{"formula": "Re (hcp)", "source": "measured", "resistivity [μΩ cm]": 18.6}
{"formula": "Co2Cr0.6Fe0.4Al (Pm-3m, film, B2, epitaxial (110) on a-plane Al2O3)", "source": "measured", "resistivity [μΩ cm]": 230}
{"formula": "Zn", "source": "measured", "resistivity [μΩ cm]": 6.158}
{"formula": "Eu (residual resistivity subtracted, 80 K)", "source": "measured", "resistivity [μΩ cm]": 61}
{"formula": "W0.75Re0.25 (25 wt% Re, 1773 K)", "source": "measured", "resistivity [μΩ cm]": 68.5}
{"formula": "Zn (given as conductivity, 298 K)", "source": "measured", "resistivity [μΩ cm]": 5.88}
{"formula": "Eu", "source": "measured", "resistivity [μΩ cm]": 90.01}
{"formula": "C (graphite, natural crystal, sample EP-14, in the basal plane, 298 K)", "source": "measured", "resistivity [μΩ cm]": 41}
{"formula": "Al (electrical conductivity)", "source": "measured", "resistivity [μΩ cm]": 2.78}
{"formula": "Pr (293 K)", "source": "measured", "resistivity [μΩ cm]": 66}
{"formula": "YBa2Cu3O7 (conductivity, optical dc limit, along c, 298 K)", "source": "measured", "resistivity [μΩ cm]": 14300}
{"formula": "Tm (293 K)", "source": "measured", "resistivity [μΩ cm]": 70}
{"formula": "Fe0.512Ni0.488 (annealed, nominal commercial composition in wt%, 298 K)", "source": "measured", "resistivity [μΩ cm]": 48}
{"formula": "Ag (99.99% pure, 300 K)", "source": "measured", "resistivity [μΩ cm]": 1.7}
{"formula": "UCd11 (300 K)", "source": "measured", "resistivity [μΩ cm]": 80}
{"formula": "TaB2 (hexagonal)", "source": "measured", "resistivity [μΩ cm]": 37.4}
{"formula": "Pt0.947W0.053", "source": "measured", "resistivity [μΩ cm]": 37}
{"formula": "TaB (293 K)", "source": "measured", "resistivity [μΩ cm]": 100}
{"formula": "Sm (293 K)", "source": "measured", "resistivity [μΩ cm]": 94.1}
{"formula": "Fe0.9905Ni0.0095 (273 K)", "source": "measured", "resistivity [μΩ cm]": 10.9}
{"formula": "Mg (99+% purity, 293 K)", "source": "measured", "resistivity [μΩ cm]": 4.5}
{"formula": "Co (1073 K)", "source": "measured", "resistivity [μΩ cm]": 58.6}
{"formula": "Fe0.879Si0.121 (polycrystal, rapidly quenched, Fe-6.5 wt% Si)", "source": "measured", "resistivity [μΩ cm]": 82}
{"formula": "Cu0.683Ni0.317 (polycrystal, 293 K)", "source": "measured", "resistivity [μΩ cm]": 36.72}
{"formula": "Zn (273 K)", "source": "measured", "resistivity [μΩ cm]": 5.7}
{"formula": "Sn (solid near melting point, 499.7 K)", "source": "measured", "resistivity [μΩ cm]": 22.3}
{"formula": "Ta (bcc, 273 K)", "source": "measured", "resistivity [μΩ cm]": 12.6}
{"formula": "Cr (bulk, 300 K)", "source": "measured", "resistivity [μΩ cm]": 12.5}
{"formula": "MoB (Cmcm, β)", "source": "measured", "resistivity [μΩ cm]": 25}
{"formula": "Ti (electrical conductivity, 298 K)", "source": "measured", "resistivity [μΩ cm]": 41.7}
{"formula": "Cu0.9047Pd0.0953 (300 K)", "source": "measured", "resistivity [μΩ cm]": 9.66}
{"formula": "W0.951Re0.049 (293 K)", "source": "measured", "resistivity [μΩ cm]": 11.6}